Values from experiment

Task: give the experimental result for N2O (cubic).
Answer: heat of fusion 6.54 kJ/mol

Task: give the experimental result for HNO3 (monoclinic).
Answer: heat of fusion 10.47 kJ/mol

Q: What heat of fusion has been measured for Gd (β)?
A: 9.668 kJ/mol.

Task: give the experimental result for CrCl2 (Pnnm, orthorhombic).
Answer: heat of fusion 32.2 kJ/mol

Task: give the experimental result for MoO3.
Answer: heat of fusion 52.3 kJ/mol

Q: What heat of fusion has been measured for LiClO4?
A: 17 kJ/mol.

Q: What heat of fusion has been measured for OsO4?
A: 14 kJ/mol.

Task: give the experimental result for CaFe2O4.
Answer: heat of fusion 108.2 kJ/mol

Q: What heat of fusion has been measured for PbTl7?
A: 42.8 kJ/mol.

Q: What heat of fusion has been measured for BaCl2?
A: 15.98 kJ/mol.

Task: give the experimental result for SiI4 (Pa-3).
Answer: heat of fusion 19.7 kJ/mol

Q: What heat of fusion has been measured for Co?
A: 15.2 kJ/mol.

Q: What heat of fusion has been measured for H2O (ice)?
A: 6.018 kJ/mol.

Task: give the experimental result for NH3 (solid).
Answer: heat of fusion 5.7 kJ/mol

Task: give the experimental result for Pt.
Answer: heat of fusion 21.33 kJ/mol

Task: give the experimental result for Ne (solid).
Answer: heat of fusion 0.324 kJ/mol